Nb₄Sn is a metallic conductor, and has no band gap.

NiNb₃S₆ is a metal, with no band gap.